Laboratory data

Q: What electron mass has been measured for GaAs (film, n-type VPE, ND 7.35e14 cm-3, cyclotron mass at 119 um, about 61 kOe)?
A: 0.068 m_e.

Task: give the experimental result for AlAs (F-43m, zincblende).
Answer: electron mass 0.29 m_e

Task: give the experimental result for CuGaS2 (I-42d).
Answer: electron mass 0.13 m_e

Task: give the experimental result for Mg2Sn0.7Ge0.3 (polycrystal, density-of-states, Sb-doped n-type, 298 K).
Answer: electron mass 3.4 m_e